Experimental results

| compound | thermal conductivity [W/(m K)], experimental |
|---|---|
| Be (589 K) | 118 |
| CuO (ceramic, 422 K) | 13.5 |
| Al2O3 (ceramic, 99.5% alumina, 373 K) | 25.5 |
| Ta (superconducting state, typical, depends on purity, 0.4 K) | 0.9 |
| Al2O3 (sapphire) | 32.5 |
| Mg (P63/mmc, HCP, 298 K) | 160 |
| Zr (100 K) | 33 |
| Pt (annealed, 298 K) | 69.1 |
| UO2 (ceramic, 95% dense, 2000 K) | 2 |
| Mg7Si8O22(OH)2 (polycrystal, anthophyllite, average over crystal orientations, 298 K) | 3.96 |
| NaAl11O17 (polycrystal, beta alumina, 680 K) | 2.9 |
| GaAs (n-type, 2e16 cm-3 at 77 K, 150 K) | 105 |